Values from experiment

As measured, SmBa2Cu3O7 (orthorhombic) is found to have a unit cell of a = 3.843 Å.

As measured, PbBi4Te7 (trigonal) is found to have a unit cell of a = 4.421 Å.